[experimental] Se (amorphous, film, Tauc law, approximate value, optical absorption): optical gap = 1.9 eV
[experimental] NiO (powder, absorption cutoff, diffuse reflectance): optical gap = 3.64 eV
[experimental] TiO2 (film, ion beam-sputtered film): optical gap = 3.26 eV
[experimental] AlN (P63mc, wurtzite, optical absorption, 298 K): optical gap = 6.2 eV
[experimental] Ti0.997V0.003O2 (I41/amd, powder, anatase, 0.3 at% V-doped, nominal, UV-Vis diffuse reflectance): optical gap = 3.05 eV
[experimental] Cr2O3 (film, direct, sputtered at 250 C, annealed at 500 C, UV-vis Tauc plot): optical gap = 3.1 eV
[experimental] C (Fd-3m, diamond, absorption edge, N- or B-containing HPHT crystals, photoacoustic spectroscopy, 298 K): optical gap = 5.5 eV
[experimental] ZnO (film, Nb-doped, direct, sputtered at 50 C, optical transmittance): optical gap = 3.42 eV
[experimental] BiOBr (powder): optical gap = 2.87 eV
[experimental] In2O3 (film, direct allowed, 74.3 nm thick, O2 pressure 5E-5 mbar, annealed at 300 C, Tauc plot): optical gap = 3.61 eV
[experimental] CuIn0.71Al0.29Se2 (film, absorber layer in photovoltaic device): optical gap = 1.36 eV
[experimental] NaNbO3 (ceramic, orthorhombic perovskite, diffuse reflectance): optical gap = 3.34 eV
[experimental] BiSBr (optical absorption): optical gap = 1.96 eV
[experimental] CuTeI (spectral reflectance, 298 K): optical gap = 1.4 eV
[experimental] Hg0.83Cd0.17Te (film, 3e+18 carriers per cm³, n-type, In-doped, Burstein-Moss shifted, infrared transmission): optical gap = 0.32 eV
[experimental] ZnO (film, about 1.1 nm thick, printed from liquid Zn): optical gap = 3.5 eV